When Sn (α, density-of-states) is measured, the electron mass is 0.02 m_e. Researchers measured CuBr (F-43m, zincblende) and found that its electron mass is 0.2 m_e. Researchers measured AlAs (transverse) and found that its electron mass is 0.2 m_e. Researchers measured HgS0.1Se0.9 (n-type, 4 to 6e17 cm-3 at 77 K) and found that its electron mass is 0.0085 m_e. Researchers measured ZnO (polaron mass, hydrothermally grown) and found that its electron mass is 0.29 m_e. When PbSe (Fm-3m, rock-salt, longitudinal) is measured, the electron mass is 0.06 m_e. When InP (F-43m, zincblende, Gamma valley, 300 K) is measured, the electron mass is 0.077 m_e. When PbTe (longitudinal) is measured, the electron mass is 0.24 m_e. When Bi2Te3 (film, single-crystal film, Bi_Te antisites dominant at surface, surface electron-doped by adsorption, along Γ-M) is measured, the electron mass is 0.52 m_e. Researchers measured Hg0.8025Cd0.1975Te (5.9e+15 carriers per cm³, at Fermi level, degenerate n-type, 4.2 K) and found that its electron mass is 0.0083 m_e. When AlSb (F-43m, zincblende, X minimum) is measured, the electron mass is 0.39 m_e. Researchers measured Ge (average mass, 298 K) and found that its electron mass is 0.12 m_e. Researchers measured Si (density-of-states, 300 K) and found that its electron mass is 1.07 m_e. Researchers measured Ga0.12In0.88Sb (polycrystal, 300 K) and found that its electron mass is 0.0142 m_e. Researchers measured GaAs (polaron) and found that its electron mass is 0.067 m_e. When CuI is measured, the electron mass is 0.33 m_e. Researchers measured HgI2 (polaron mass, at 5 K or lower, in the basal plane, 5 K) and found that its electron mass is 0.36 m_e. Researchers measured InAs (F-43m, zincblende, density-of-states, 300 K) and found that its electron mass is 0.023 m_e. When ZnO (hexagonal (C6v)) is measured, the electron mass is 0.28 m_e. Researchers measured CdS and found that its electron mass is 0.24 m_e. When PtSb2 (Pa-3, pyrite, conductivity, single valley, 50 to 100 K) is measured, the electron mass is 0.35 m_e. When Si (Fd-3m, diamond, density-of-states, 4 K) is measured, the electron mass is 1.1 m_e. When BaSnO3 (film, from thermopower versus carrier density, La-doped, 298 K) is measured, the electron mass is 0.4 m_e. Researchers measured InN (P63mc, wurtzite, approximate) and found that its electron mass is 0.05 m_e. Researchers measured In2O3 (film, Sn-doped) and found that its electron mass is 0.4 m_e. When Hg0.797Cd0.203Te (8.9e+14 carriers per cm³, at Fermi level, degenerate n-type, 77 K) is measured, the electron mass is 0.01 m_e. When InSb (F-43m, zincblende, density-of-states, 77 K) is measured, the electron mass is 0.015 m_e. When C (bilayer graphene, cyclotron effective mass, gated bilayer on oxidised silicon, carrier density 1.5e11 to 5e12 per cm2, in the basal plane) is measured, the electron mass is 0.035 m_e. Researchers measured RbI (polaron mass) and found that its electron mass is 0.72 m_e. When GaP (minima on Δ axis near zone boundary, transverse) is measured, the electron mass is 0.25 m_e. When Mg2Ge (Fm-3m, antifluorite) is measured, the electron mass is 0.18 m_e. Researchers measured HgSe (2.4e+18 carriers per cm³, n-type, at the Fermi level of a degenerate sample) and found that its electron mass is 0.045 m_e.